- K2Sr9Nb20O60 (tetragonal potassium tungsten bronze): density (measured) 5.058 g/cm³
- Co(NH3)4(PO4)(H2O)3 (P21): density (measured) 1.87 g/cm³
- HgSe (F-43m, sphalerite): density (measured) 8.25 g/cm³
- MgSO4(H2O)7 (orthorhombic, 298 K): density (measured) 1.67 g/cm³
- NaCl (293 K): density (measured) 2.14 g/cm³
- K2Ge4O9 (294.65 K): density (measured) 4.12 g/cm³
- BaO2(H2O)8 (hexagonal, 298 K): density (measured) 2.292 g/cm³
- CaTiO3 (perovskite, natural mineral, 2.2 wt% rare-earth oxides, 1.2% (Sr,Ba)O): density (measured) 4.08 g/cm³